Measured properties

formula	static permittivity (measured)
Sm2BaZnO5 (ceramic, microwave frequency)	19.5
La0.45Ca0.55Zn0.17775Ti0.72325Ta0.0045Al0.0945O3 (ceramic, perovskite, microwave frequency)	49
NaCl (low frequency)	5.62
La0.7Ca0.3Mg0.35Ti0.65O3 (ceramic, at 6.3 GHz)	37.2
Li2SO4(H2O) (clamped, along b)	9
Pb5(PO4)3Cl	47.5
Na0.423Bi0.423Ba0.054Sr0.1TiO3 (ceramic, perovskite, at 1 kHz)	2260
SrTiO3 (film, perovskite, 15 nm epitaxial film on Ge(001), approximate)	90
LiF (Fm-3m, rock salt)	9.04
CuCl (cubic, point group -43m, 298 K)	7.5
(NH4)H2PO4 (unclamped, low frequency, in the basal plane)	56
Ca0.65La0.35Ti0.65Ga0.35O3 (ceramic, microwave frequency)	47